Laboratory data

composition & method & size of the conduction band offset [eV] \\
\hline
Al2O3 (film, with Si, Al2O3's edge is higher) & experiment & 2.08 \\
AlN (P63mc, film, wurtzite, SiC is 4H polytype, with SiC, AlN's edge is higher) & experiment & 1.7 \\
CuInSe2 (amorphous Ge on fractured CuInSe2, staggered gaps, with Ge, Ge's edge is higher) & experiment & 0.25 \\
Si3N4 (amorphous, film, with Si, Si3N4's edge is higher) & experiment & 2.1 \\
ZnO (film, ZnO grown by plasma-enhanced MBE, with AlN, AlN's edge is higher) & experiment & 3.3 \\
CdF2 (film, across a thin CaF2 layer on Si(111), with Si, Si's edge is higher) & experiment & 0.6 \\
In0.05Ga0.95As (film, strained GaInAs layer on GaAs, with GaAs, GaAs's edge is higher) & experiment & 0.028 \\
In0.53Ga0.47As (with InP) & experiment & 0.22 \\
Ta2O5 (with Si, Ta2O5's edge is higher) & experiment & 0.3 \\
InAs (InAs Gamma minimum to AlSb Gamma minimum, with AlSb, AlSb's edge is higher) & experiment & 2 \\
Si ((100) face, superclean thermal oxide, 14.3 nm, assuming tunnelling mass 0.42, with SiO2, SiO2's edge is higher) & experiment & 3.5 \\
CdTe (average value, with HgTe) & experiment & 1.16 \\
GaAs (with InP) & experiment & 0.43 \\
HfO2 (film, from measured valence offset and optical gaps, with InGaZnO4, HfO2's edge is higher) & experiment & 2.26 \\
HfO2 (film, ALD with H2O, local epitaxy on Ge, with Ge, HfO2's edge is higher) & experiment & 2 \\
ZrO2 (film, with Si, ZrO2's edge is higher) & experiment & 2 \\
InAs (with AlSb, AlSb's edge is higher) & experiment & 1.45 \\
Ga0.51In0.49P (with GaAs, Ga0.51In0.49P's edge is higher) & experiment & 0.2 \\
AlSb (with InAs, AlSb's edge is higher) & experiment & 1.35 \\
GdAlO3 (film, hexagonal, with Si, GdAlO3's edge is higher) & experiment & 2.1 \\
In0.49Ga0.51P (ordered InGaP, lattice-matched, with GaAs, In0.49Ga0.51P's edge is higher) & experiment & 0.034 \\
(Al0.65Ga0.35)2O3 (β, ALD Al2O3, type I, with Al2O3, Al2O3's edge is higher) & experiment & 0.67 \\
ZrO2 (film, ultrathin film grown by atomic layer deposition, with Si, ZrO2's edge is higher) & experiment & 0.8 \\
ZnO (with Cu(In0.7Ga0.3)Se2, Cu(In0.7Ga0.3)Se2's edge is higher) & experiment & 0.1 \\